Reported measurements

Task: give the experimental result for Pt (polycrystal, 78.2 K).
Answer: resistivity 1.96 μΩ cm

Q: What resistivity has been measured for Au (298 K)?
A: 2 μΩ cm.

Task: give the experimental result for Au (given as electrical conductivity, 298 K).
Answer: resistivity 2.33 μΩ cm

Task: give the experimental result for TaB (film, deposited film, may depend on deposition, 293 K).
Answer: resistivity 100 μΩ cm

Q: What resistivity has been measured for TaC (ceramic, hot-pressed or sintered, 298 K)?
A: 20 μΩ cm.

Q: What resistivity has been measured for Pt (conductivity, 373 K)?
A: 14 μΩ cm.

Q: What resistivity has been measured for Li (conductivity, 273 K)?
A: 8.93 μΩ cm.

Task: give the experimental result for Al (soft (annealed) conductor material).
Answer: resistivity 2.78 μΩ cm

Q: What resistivity has been measured for Pt (1200 K)?
A: 39.4 μΩ cm.

Task: give the experimental result for Ta0.995O0.005 (oxygen in solution in Ta, from smoothed data, 273 K).
Answer: resistivity 16.6 μΩ cm

Task: give the experimental result for TiSi2.
Answer: resistivity 17 μΩ cm

Task: give the experimental result for CaRuO3 (300 K).
Answer: resistivity 250 μΩ cm

Q: What resistivity has been measured for Sr4V3O9.60 (polycrystal, layered perovskite, tetragonal, sintered polycrystal, slight upturn below 100 K, 300 K)?
A: 1400 μΩ cm.

Q: What resistivity has been measured for NpRh3 (Pm-3m, polycrystal, AuCu3 type, residual resistivity subtracted, 300 K)?
A: 56.5 μΩ cm.

Q: What resistivity has been measured for Al (film, 813 nm magnetron-sputtered film, annealed at 450 C for 15 min in N2, 298 K)?
A: 2.68 μΩ cm.

Q: What resistivity has been measured for Tl (273 K)?
A: 14.1 μΩ cm.

Q: What resistivity has been measured for Ni3N2 (prepared by cathode sputtering in N2, 291 K)?
A: 1046 μΩ cm.

Task: give the experimental result for Ag0.9941Sn0.0059 (293.85 K).
Answer: resistivity 4.31 μΩ cm

Q: What resistivity has been measured for Zn (P63/mmc, hcp, electrical conductivity, 300 K)?
A: 5.92 μΩ cm.

Q: What resistivity has been measured for Al (298 K)?
A: 2.86 μΩ cm.

Q: What resistivity has been measured for Fe0.717Al0.283 (16 wt% Al, quenched from 600 C)?
A: 140 μΩ cm.

Q: What resistivity has been measured for Cu (oxygen-free, 99.95% Cu, 293 K)?
A: 1.71 μΩ cm.

Task: give the experimental result for Fe (99.99+% pure, 293 K).
Answer: resistivity 9.71 μΩ cm

Task: give the experimental result for MoSi2 (film, co-sputtered alloy film).
Answer: resistivity 100 μΩ cm

Task: give the experimental result for Cs (solid at melting point, 301.8 K).
Answer: resistivity 22.2 μΩ cm

Task: give the experimental result for HfC (80 K).
Answer: resistivity 41 μΩ cm

Task: give the experimental result for Fe0.1565Ni0.8435 (400 K).
Answer: resistivity 21.1 μΩ cm

Task: give the experimental result for Ti3S (293 K).
Answer: resistivity 150 μΩ cm

Task: give the experimental result for In (body-centred tetragonal, 293 K).
Answer: resistivity 8.37 μΩ cm

Task: give the experimental result for Pd (face-centered cubic, 273 K).
Answer: resistivity 9.93 μΩ cm

Task: give the experimental result for Mo (bcc, 2798 K).
Answer: resistivity 78.2 μΩ cm

Task: give the experimental result for La0.5Sr0.5RuO3 (perovskite, 300 K).
Answer: resistivity 5600 μΩ cm